Reported measurements

Researchers measured BaTiO3 (r13, clamped (high frequency), 298 K) and found that its Pockels coefficient is 8 pm/V.

Researchers measured ZnTe (at 633 nm, cubic, r41, unclamped (low frequency)) and found that its Pockels coefficient is 4.04 pm/V.

When LiTaO3 (R3c, at 633 nm, lithium niobate type, effective rc = r33-(no/ne)^3 r13, clamped) is measured, the Pockels coefficient is 24 pm/V.

When LiTaO3 (point group 3m, r33, clamped) is measured, the Pockels coefficient is 35.8 pm/V.

When BaB2O4 (r22) is measured, the Pockels coefficient is 2.5 pm/V.

Researchers measured Pb0.92La0.08(Zr0.65Ti0.35)0.98O3 (ceramic, perovskite, linear coefficient) and found that its Pockels coefficient is 523 pm/V.

When GaAs (r14, clamped) is measured, the Pockels coefficient is 1.5 pm/V.

When RbH2PO4 (r63, unclamped) is measured, the Pockels coefficient is 14.3 pm/V.

Researchers measured NH4H2AsO4 (at 550 nm, tetragonal, paraelectric, r63, 298 K) and found that its Pockels coefficient is 9.2 pm/V.

Researchers measured Ba2NaNb5O15 (orthorhombic tungsten bronze, r33) and found that its Pockels coefficient is 59 pm/V.

When ZnS (F-43m, at 600 nm, sphalerite, r41, unclamped) is measured, the Pockels coefficient is 2.1 pm/V.

Researchers measured LiNbO3 (at 632.8 nm, r13, clamped, 298 K) and found that its Pockels coefficient is 7.68 pm/V.

Researchers measured Bi12SiO20 (at 632.8 nm, sillenite, r41) and found that its Pockels coefficient is 5 pm/V.

When LiNbO3 (at 633 nm, r13, clamped and unclamped equal, absolute value, congruent, doped 1 mol% ZrO2) is measured, the Pockels coefficient is 8 pm/V.

When LiNbO3 (at 633 nm, r33, high frequency (radio frequency or higher)) is measured, the Pockels coefficient is 30.8 pm/V.

Researchers measured RbTiOPO4 (at 632.8 nm, r13, unclamped, 298 K) and found that its Pockels coefficient is 10.9 pm/V.

Researchers measured Ca2Nb2O7 (at 630 nm, r12, clamped) and found that its Pockels coefficient is 6.7 pm/V.

When LiNbO3 (at 633 nm, trigonal 3m, r22, unclamped) is measured, the Pockels coefficient is 6.8 pm/V.

Researchers measured CuGaS2 (I-42d, at 3390 nm, r41, 298 K) and found that its Pockels coefficient is 1.1 pm/V.

Researchers measured CdTe (at 3390 nm, V-doped) and found that its Pockels coefficient is 6.8 pm/V.

When NH4H2PO4 (at 632.8 nm, r63, unclamped, 298 K) is measured, the Pockels coefficient is 8.55 pm/V.

Researchers measured LiNbO3 (at 632.8 nm, 3m, r22, unclamped, congruent Li/Nb=0.972) and found that its Pockels coefficient is 6.6 pm/V.

Researchers measured LiNbO3 (at 1320 nm, r13, unclamped, congruent, 10 mol% MgO doped) and found that its Pockels coefficient is 10.3 pm/V.

Researchers measured GaAs (cubic, -43m, r41, clamped, at 0.9 to 1.09 um) and found that its Pockels coefficient is 1.2 pm/V.